Experimental results

In the laboratory, Zr0.968Nb0.032 (for Nb, 1173 to 1473 K) shows a diffusion prefactor D0 of 9.75e-05 cm²/s. In the laboratory, CdTe (Te-saturated, for Te, 783 to 1203 K) shows a diffusion prefactor D0 of 0.00017 cm²/s. In the laboratory, Cu (for Bi, 1074 to 1348 K) shows a diffusion prefactor D0 of 0.77 cm²/s. In the laboratory, UO2.002 (for U, 1723 to 2073 K) shows a diffusion prefactor D0 of 0.00043 cm²/s. According to lab measurements, Si (for Sn, 1373 to 1473 K) has a diffusion prefactor D0 of 0.054 cm²/s. According to lab measurements, NaBr (Fm-3m, NaCl type, for Br, 923 to 1023 K) has a diffusion prefactor D0 of 1 cm²/s. According to lab measurements, Fe0.95V0.05 (Im-3m, alpha, chemical interdiffusion, for V, 1223 to 1523 K) has a diffusion prefactor D0 of 3.9 cm²/s. According to lab measurements, Pd (low hydrogen concentration, for D) has a diffusion prefactor D0 of 0.0027 cm²/s. In the laboratory, Pt (for O, 1673 to 1773 K) shows a diffusion prefactor D0 of 9.3 cm²/s. In the laboratory, W (for H, 1103 to 2403 K) shows a diffusion prefactor D0 of 0.0041 cm²/s. In the laboratory, Fe0.98Ti0.02 (polycrystal, for Fe, 1173 to 1473 K) shows a diffusion prefactor D0 of 2.8 cm²/s. In the laboratory, Zn (for H, in the basal plane, 298 to 344 K) shows a diffusion prefactor D0 of 0.085 cm²/s. In the laboratory, Cu (Fm-3m, fcc, for Cu, 931 to 1335 K) shows a diffusion prefactor D0 of 0.2 cm²/s. According to lab measurements, Fe (dilute, paramagnetic range below 911 C, for Mo, 1033 to 1184 K) has a diffusion prefactor D0 of 1.5 cm²/s. In the laboratory, Zr (α, for O, 563 to 923 K) shows a diffusion prefactor D0 of 0.066 cm²/s. According to lab measurements, Fe (γ, for O, 1223 to 1373 K) has a diffusion prefactor D0 of 1.3 cm²/s. According to lab measurements, Si (singly positive defect component, equilibrium, for Al) has a diffusion prefactor D0 of 2480 cm²/s. In the laboratory, GaAs (low zinc concentration, for Zn) shows a diffusion prefactor D0 of 0.25 cm²/s. According to lab measurements, Ti (polycrystal, β, for Mo, 1173 to 1873 K) has a diffusion prefactor D0 of 0.008 cm²/s. According to lab measurements, Fe (γ, for Fe) has a diffusion prefactor D0 of 0.22 cm²/s. In the laboratory, Ti (polycrystal, β, for Sn, 1223 to 1873 K) shows a diffusion prefactor D0 of 0.00038 cm²/s. According to lab measurements, Cu (Fm-3m, fcc, for Cu, 971 to 1334 K) has a diffusion prefactor D0 of 0.78 cm²/s. According to lab measurements, Ag (interdiffusion, 0-2 at.% Cu, for Cu, 1023 to 1073 K) has a diffusion prefactor D0 of 0.52 cm²/s. According to lab measurements, Ti (polycrystal, β, first of two Arrhenius terms, for V, 1173 to 1818 K) has a diffusion prefactor D0 of 0.00031 cm²/s. In the laboratory, Ta (Im-3m, bcc, above 270 K, for H) shows a diffusion prefactor D0 of 0.00044 cm²/s. In the laboratory, Al (for H) shows a diffusion prefactor D0 of 0.21 cm²/s. In the laboratory, Ni (fcc, for D, 125 to 160 K) shows a diffusion prefactor D0 of 0.00088 cm²/s. In the laboratory, Ni0.717Sb0.283 (Fm-3m, β, DO3 (Fe3Si type), for Ni, 873 to 1273 K) shows a diffusion prefactor D0 of 0.00054 cm²/s. In the laboratory, Co0.597Mn0.206Ni0.195 (polycrystal, for Co, 1333 to 1433 K) shows a diffusion prefactor D0 of 0.05 cm²/s. According to lab measurements, GaSb (for Te) has a diffusion prefactor D0 of 0.00038 cm²/s. In the laboratory, W (for H, 1373 to 2673 K) shows a diffusion prefactor D0 of 0.0041 cm²/s. According to lab measurements, SiO2 (amorphous, vitreous silica, neon-20, for Ne, 713 to 1258 K) has a diffusion prefactor D0 of 0.00022 cm²/s.